By experiment, one obtains for GdFe1.6Mn0.4 (Fd-3m, powder, C15 (MgCu2 type)) a Curie temperature of 670 K.
Measurements on GdCl3 (hexagonal) yield a Curie temperature of 2.214 K.
By experiment, one obtains for La0.7Sr0.3MnO3 a Curie temperature of 347 K.
Measurements on Ho (ferro- or ferrimagnetic to antiferromagnetic on heating) yield a Curie temperature of 20 K.
Measurements on Ge0.9Mn0.1Te yield a Curie temperature of 25 K.
Measurements on Gd5Si4 (Pnma, approximate) yield a Curie temperature of 335 K.
By experiment, one obtains for Ce3Al11 (polycrystal, upper transition; second magnetic transition at lower temperature) a Curie temperature of 6.2 K.
By experiment, one obtains for DyFe10Cr2 (I4/mmm, ThMn12 type) a Curie temperature of 495 K.
By experiment, one obtains for Tl2Mn2O7 a Curie temperature of 120 K.
By experiment, one obtains for Fe0.923Si0.077 a Curie temperature of 1003 K.
By experiment, one obtains for GdCo2 (Fd-3m, MgCu2 type) a Curie temperature of 412 K.
By experiment, one obtains for La0.7Ba0.3MnO3 (polycrystal) a Curie temperature of 340 K.